Researchers measured Pu (298.15 K) and found that its heat capacity is 31.49 J/(mol K).
When U (300 K) is measured, the heat capacity is 26.98 J/(mol K).
When LiClO4 is measured, the heat capacity is 104.6 J/(mol K).
Researchers measured BaCl2 (293 K) and found that its heat capacity is 76.8 J/(mol K).
When Pb (mean over 0-100 C, 273 to 373 K) is measured, the heat capacity is 26.9 J/(mol K).
Researchers measured CdSO4 (orthorhombic) and found that its heat capacity is 99.6 J/(mol K).
Researchers measured Bi (mean specific heat) and found that its heat capacity is 26.1 J/(mol K).
Researchers measured SiO2 (cristobalite, 273 K) and found that its heat capacity is 41.4 J/(mol K).